Values from experiment

Fe3O4 (298 K) | measured | magnetic anisotropy constant -0.013 MJ/m³
Co (uniaxial first-order constant Ku1) | measured | magnetic anisotropy constant 0.41 MJ/m³
Zn0.48Fe2.52O4 (90 K) | measured | magnetic anisotropy constant -0.015 MJ/m³
Tm2Fe14BH2.96 (K1, 293 K) | measured | magnetic anisotropy constant -4.2 MJ/m³
CuFe2O4 (spinel, 77 K) | measured | magnetic anisotropy constant -0.02 MJ/m³
Fe7Se8 (NiAs-type) | measured | magnetic anisotropy constant 0.25 MJ/m³
Sm2(Co0.7Fe0.3)17 (298 K) | measured | magnetic anisotropy constant 3 MJ/m³
Gd2Co14B (4.2 K) | measured | magnetic anisotropy constant -1.2 MJ/m³
MnFe2O4 (Fd-3m, spinel) | measured | magnetic anisotropy constant -0.004 MJ/m³
Ni48Mn30Ga22 (5M martensite, uniaxial Ku) | measured | magnetic anisotropy constant 0.13 MJ/m³
Fe14Gd2B (K1, 300 K) | measured | magnetic anisotropy constant 1 MJ/m³
Fe (K1, cubic, easy axis along cube edges) | measured | magnetic anisotropy constant 0.045 MJ/m³
Co (P63/mmc, hcp, uniaxial K1) | measured | magnetic anisotropy constant 0.53 MJ/m³
BaFe12O19 (K1, easy axis c) | measured | magnetic anisotropy constant 0.33 MJ/m³
MnTi0.15Fe1.85O4 (4.2 K) | measured | magnetic anisotropy constant 0.1 MJ/m³
MnBi (hexagonal, uniaxial KU1, 298 K) | measured | magnetic anisotropy constant 0.91 MJ/m³
Mn0.40Ni0.20Fe2.40O4 (90 K) | measured | magnetic anisotropy constant -0.012 MJ/m³
Y3Fe5O12 (Ia-3d, garnet, first-order cubic constant K1, 298 K) | measured | magnetic anisotropy constant -0.00061 MJ/m³
Co0.15Fe2.85O4 (Fd-3m, powder, inverse spinel) | measured | magnetic anisotropy constant 0.1 MJ/m³
Fe14Y2B (K1, 300 K) | measured | magnetic anisotropy constant 1.1 MJ/m³
Y2Fe14B (P42/mnm, 4.2 K) | measured | magnetic anisotropy constant 0.77 MJ/m³